Measured properties

composition & method & density [g/cm³] \\
\hline
Pb(SbS2)2 (zinckenite, natural mineral, specific gravity) & experiment & 5.16 \\
Cu0.7217Mn0.2783 (290 K) & experiment & 8.0072 \\
AgAsS2 (C2/c, smithite) & experiment & 4.88 \\
Tm (hcp, 298 K) & experiment & 9.332 \\
In2O3 (Ia-3, cubic bixbyite, 298 K) & experiment & 7.17 \\
WCl2 & experiment & 5.44 \\
NaH2AsO4(H2O) (P21) & experiment & 2.67 \\
Na3PO4(H2O)12 (hexagonal) & experiment & 1.62 \\
MnO2 & experiment & 5.08 \\
Bi2Te3 (tellurobismuthite, natural mineral, Dahlonega) & experiment & 7.642 \\
Ge (Fd-3m, diamond, theoretical (fully dense)) & experiment & 5.33 \\
Be(OH)2 (printed as specific gravity) & experiment & 1.91 \\
Fe0.751Al0.249 (13.8 wt% Al) & experiment & 6.65 \\
Na8Al6Si6O24Cl2 (sodalite, natural mineral, typical average) & experiment & 2.29 \\
Lu2O2S & experiment & 8.9 \\
SrB6O9(OH)2(H2O)3 (P21/c, tunellite) & experiment & 2.381 \\
Fe0.92O (wüstite, 298 K) & experiment & 5.681 \\
Pr (Im-3m, bcc, 1094 K) & experiment & 6.65 \\
CoF2(H2O)4 (rhombic) & experiment & 2.192 \\
NiS (R3m, γ (millerite), 303 K) & experiment & 5.34 \\
Cu5Pb2(UO2)2(SeO3)6(OH)6(H2O)2 (P-1, demesmaekerite, measured specific gravity) & experiment & 5.28 \\
PbF2 (one of two values, 291 K) & experiment & 7.763 \\
Yb (α (hexagonal), low-temperature allotrope) & experiment & 6.903 \\
ZnSe (cubic) & experiment & 5.27 \\
KFe2(PO4)2OH(H2O)2 (leucophosphite, monoclinic) & experiment & 2.95 \\
N3P3Cl4Br2 (Pnma, X-ray density from lattice constants) & experiment & 2.46 \\
TaB2 & experiment & 12.62 \\
CaC2 (triclinic) & experiment & 2.2 \\
Ta2C (hexagonal) & experiment & 15 \\
ZnS (P63mc, wurtzite, natural mineral, may contain Fe) & experiment & 3.98 \\
MgAl2O4 (Fd-3m, spinel) & experiment & 3.64 \\
ZnS (P63mc, wurtzite, 300 K) & experiment & 4.1 \\